Si (300 K) was studied experimentally, and its band gap equals 1.13 eV.
ZnSe was studied experimentally, and its band gap equals 2.82 eV.
AlN (direct) was studied experimentally, and its band gap equals 6.3 eV.
InSb (direct, low temperature) was studied experimentally, and its band gap equals 0.24 eV.
As measured, DyB66 (thermal gap from thermoelectric power, thermoelectric power vs temperature) is found to have a band gap of 0.7 eV.
ZnO (film, conductive film) was studied experimentally, and its band gap equals 3.35 eV.
CdTe (F-43m, zincblende, 300 K) was studied experimentally, and its band gap equals 1.49 eV.
As measured, Sb2S3 is found to have a band gap of 1.5 eV.